Measured properties

## CaSO4 (at 10000 nm, anhydrite)
Experimental results
reflectance: 10 %